Laboratory data

[experimental] Nb2O5 (amorphous, film, at 600 nm, sol-gel film, 64 nm thick, no template): refractive index = 2.18
[experimental] NaI (Tl-activated scintillator): refractive index = 1.77
[experimental] NaAl(WO4)2 (at 589 nm, least principal value): refractive index = 1.658
[experimental] ZnO (film, at 650 nm): refractive index = 1.99
[experimental] TeO2 (P41212, at 6000 nm, paratellurite, along c): refractive index = 2.159
[experimental] Mg(OH)2 (P-3m1, at 589 nm, brucite, along c): refractive index = 1.581
[experimental] NH4H2PO4 (at 579.065 nm, in the basal plane): refractive index = 1.5247
[experimental] LiB3O5 (at 532 nm, least principal value, 293 K): refractive index = 1.579